{"formula": "Fe (austenite, 1 at% C, for C, 1273 K)", "source": "measured", "diffusion coefficient [cm²/s]": 2.87e-07}